In the laboratory, Zn(CN)2 (P-43m) shows a unit cell of a = 5.928 Å. According to lab measurements, VB2 has a unit cell of a = 2.998 Å. According to lab measurements, Zr6Cu7Zn16 (Fm-3m, G phase, Mg6Cu16Si7 type, nominal composition) has a unit cell of a = 12.1 Å. In the laboratory, SiO2 (SSZ-24 (AFI zeolite), all-silica, calcined (template removed)) shows a unit cell of c = 8.32 Å. In the laboratory, Tl2Ba2Ca3Cu4O12 (I4/mmm, 2234, body-centered tetragonal) shows a unit cell of a = 3.85 Å, c = 42 Å. In the laboratory, V4O9 (a=b cell, Z=4, 298 K) shows a unit cell of a = 8.215 Å, c = 10.32 Å. In the laboratory, FePb5Sn3Sb2S14 (franckeite) shows a unit cell of a = 46.9 Å, b = 5.82 Å, c = 17.3 Å. According to lab measurements, GdRu2 (P63/mmc, MgZn2 type) has a unit cell of a = 5.271 Å, c = 8.904 Å.